Laboratory data

BaFe12O19 (P63/mmc, magnetoplumbite, along a) | experimental | unit cell a = 5.888 Å
Al2Si2O5(OH)4 (kaolinite, triclinic) | experimental | unit cell a = 5.14 Å, b = 8.93 Å
Pt2In3 (P-3m1, D5_13) | experimental | unit cell a = 4.53 Å, c = 5.51 Å
Yb0.056Y0.944Al3(BO3)4 | experimental | unit cell a = 9.277 Å, c = 7.224 Å
ZnS (SiC-type polytype, c = 18.69 A) | experimental | unit cell a = 3.813 Å, c = 18.69 Å
Na3LiTi2(Si2O6)2O2(H2O)2 (lintisite) | experimental | unit cell a = 28.58 Å, b = 8.6 Å, c = 5.22 Å
Yb2Pd3Ge5 (powder, U2Co3Si5 type, 298 K) | experimental | unit cell a = 10.263 Å, b = 12.058 Å, c = 5.983 Å
BeO (P63mc, wurtzite, 293 K) | experimental | unit cell a = 2.69 Å, c = 4.39 Å
Ni2PSn (Ni2PSn type) | experimental | unit cell c = 5.085 Å
Li2PdO2 (Li2CuO2 type) | experimental | unit cell a = 3.753 Å, b = 2.982 Å, c = 9.316 Å
NH4Br (Fm-3m, B1 (rock-salt), high-temperature phase, above 411 K) | experimental | unit cell a = 6.91 Å
CsF (Fm-3m, NaCl structure, 293 K) | experimental | unit cell a = 6.02 Å